Measured properties

[experimental] KBr (298 K): standard entropy = 23 cal/(mol K)
[experimental] BeH2 (298 K): standard entropy = 4.2 cal/(mol K)